Values from experiment

| formula | Young's modulus [GPa], measured |
|---|---|
| Si3N4 (ceramic, 0% porosity) | 320 |